Measurements on YF3 (3p3/2, for Y) yield a core-level binding energy of 302 eV. By experiment, one obtains for SrTi0.9Fe0.1O3 (film, perovskite, 2p1/2, nominal composition, for Fe) a core-level binding energy of 721.76 eV. By experiment, one obtains for GeO2 (1s, referenced to adventitious C 1s at 284.9 eV, for O) a core-level binding energy of 531.2 eV. By experiment, one obtains for SiO2 (amorphous, film, O 1s, water-washed surface, referenced to C 1s at 284.6 eV, for O) a core-level binding energy of 532.2 eV. Measurements on Tl2O (2s, C1s at 285.0 eV, for O) yield a core-level binding energy of 22.2 eV. Measurements on ErSb (4f, final state 3M10, relative to Fermi level, for Er) yield a core-level binding energy of 10.2 eV. By experiment, one obtains for Dy (3s, for Dy) a core-level binding energy of 2047 eV. Measurements on Ho (4d, doublet not resolved, for Ho) yield a core-level binding energy of 161 eV.